Reported measurements

In the laboratory, Ce0.25Co4P12 (Im-3, LaFe4P12 type) shows a unit cell of a = 7.738 Å.
According to lab measurements, AgCd3 (P63/mmc, A3) has a unit cell of a = 3.071 Å, c = 4.816 Å.
In the laboratory, MgCNi3 (perovskite, cubic or pseudocubic perovskite cell) shows a unit cell of a = 3.812 Å.
According to lab measurements, RuSb2 (loellingite, 298 K) has a unit cell of a = 5.951 Å.
According to lab measurements, Fe (γ, fcc, 1173 K) has a unit cell of a = 3.64 Å.
According to lab measurements, K2Pt4S6 (R-3m, rhombohedral R-3m, hexagonal axes) has a unit cell of a = 7.01 Å, c = 19.14 Å.
According to lab measurements, Na3V(PO3)3N (P213, cubic, 298 K) has a unit cell of a = 9.448 Å.
In the laboratory, Pb2Sb2S5 (monoclinic) shows a unit cell of b = 13.75 Å.
According to lab measurements, AuSb2 (Pa-3, pyrite type (C2)) has a unit cell of a = 6.657 Å.
In the laboratory, TbOCl (tetragonal) shows a unit cell of a = 3.927 Å, c = 6.645 Å.
In the laboratory, NaFe(AsO4)F (maxwellite) shows a unit cell of a = 7.161 Å, b = 8.78 Å, c = 6.687 Å.
According to lab measurements, K2LiBi(NO2)6 has a unit cell of a = 10.54 Å.